Laboratory data

Experiment gives SiO2 (amorphous, lechatelierite, approximate value) a density of 2.2 g/cm³.

Experiment gives K4Sn3Se8 (orthorhombic, X-ray density) a density of 4.08 g/cm³.

Experiments find that YSi (Cmcm, BCr type) has a density of 4.54 g/cm³.

Experiments find that MoS2 (P63/mmc, molybdenite (C7)) has a density of 5.06 g/cm³.

Experiment gives Ca2.627Mn2.778Fe0.519Al0.086Si5.973O18 (bustamite) a density of 3.38 g/cm³.

Experiment gives SbF3 (orthorhombic, 298 K) a density of 4.38 g/cm³.

Experiment gives Sr (fcc) a density of 2.6 g/cm³.

Experiments find that Cu2ZnGeSe4 (I-42m, stannite) has a density of 5.52 g/cm³.

Experiments find that K20Ga6Sb12.66 (hexagonal, calculated from X-ray cell) has a density of 3.05 g/cm³.

Experiments find that InS (Pnnm) has a density of 5.18 g/cm³.

Experiment gives Mg6Mn2(CO3)(OH)16(H2O)4 (desautelsite, measured specific gravity) a density of 2.13 g/cm³.

Experiments find that NaCN has a density of 1.596 g/cm³.

Experiments find that Mg (573 K) has a density of 1.7 g/cm³.

Experiments find that KAl3Si3O10(OH)2 (muscovite, approximate, natural mineral) has a density of 2.9 g/cm³.

Experiments find that FeS2 (Pa-3, pyrite, calculated from X-ray cell) has a density of 5.01 g/cm³.

Experiments find that Na3ScF6 (P21/c, β, X-ray density) has a density of 2.87 g/cm³.

Experiments find that Cu (fcc, 293 K) has a density of 8.92 g/cm³.

Experiment gives FeS2 (Pnnm, marcasite, 298 K) a density of 4.87 g/cm³.

Experiment gives Cu(IO3)(OH) (Pnma, salesite, calculated from X-ray cell) a density of 4.888 g/cm³.

Experiment gives Cu (approximate average value, 277 K) a density of 8.9 g/cm³.

Experiments find that K2Cr2O7 (α, triclinic) has a density of 2.676 g/cm³.

Experiments find that MgAl2O4 (Fd-3m, spinel) has a density of 3.61 g/cm³.

Experiments find that Cu2Pd80.752Si17.248 (amorphous) has a density of 10.53 g/cm³.

Experiment gives ZnAl2Te4 a density of 4.95 g/cm³.

Experiments find that LiKSO4 (hexagonal) has a density of 2.39 g/cm³.

Experiment gives K2CO3(H2O)1.5 (monoclinic) a density of 2.115 g/cm³.

Experiment gives Cu0.903Zn0.097 (polycrystal, α (fcc), nominal composition, converted from wt% Zn) a density of 8.8 g/cm³.

Experiment gives CdPr2S4 (I-43d, Th3P4 type, calculated from X-ray cell) a density of 5.36 g/cm³.

Experiment gives CaMoO4 (I41/a, powellite) a density of 4.246 g/cm³.

Experiment gives Sb2S3 (stibnite, from specific gravity of mineral) a density of 4.6 g/cm³.

Experiments find that BN (cubic (cBN), 293 K) has a density of 3.43 g/cm³.

Experiment gives Tl2O3 a density of 10.2 g/cm³.